Pentatungsten trisilicide (W5Si3) is a metal, with no bandgap. La2Rh3Si5 has no bandgap: it is a metal. Praseodymium disilicide (PrSi2) has no bandgap: it is a metal. W5SiB2 is a metal ($E_g$ = 0 eV).